Values from experiment

composition	Young's modulus (lab-measured) [GPa]
Al2O3 (R-3c, polycrystal, corundum, 773 K)	389